Reported measurements

| formula | density [g/cm³], measured |
|---|---|
| NaAl4Fe7(PO4)5(PMo12O40)(OH)16(H2O)56 (paramendozavilite) | 3.35 |
| BaSO4 (powder, artificial, very fine crystalline aggregates) | 4.36 |
| Li5GeAs3 | 3.27 |
| LiGaGe (P63mc, hexagonal) | 4.84 |
| Hg3TeI4 (cubic, experimental; cation-deficient cell Hg2.48Te0.8I3.2) | 7.03 |
| CuF2(H2O)2 (C2/m, monoclinic) | 2.934 |
| BaNa0.5Os0.5O3 (perovskite, X-ray density) | 6.827 |
| Na2HgSn2Se6 (tetragonal) | 5.098 |
| LaOCl (P4/nmm, PbFCl type, X-ray density from lattice constants) | 5.41 |
| Ca3Al2O6 | 3.038 |
| SiO2 (amorphous, silica glass) | 2.2 |
| La (hcp) | 6.16 |
| LiVO3 | 3.005 |
| PbTe (Fm-3m, NaCl type, 300 K) | 8.242 |
| ZnPtCl6(H2O)6 (trigonal, 285 K) | 2.717 |
| Zn2TiO4 (Fd-3m, spinel) | 5.33 |